Experimental results

- Hg2ClO (terlinguaite): monoclinic angle β (measured) 106 °
- WO3 (powder, monoclinic): monoclinic angle β (measured) 90.48 °
- Mg2(PO4)F (wagnerite): monoclinic angle β (measured) 108.3 °
- TaON: monoclinic angle β (measured) 99.64 °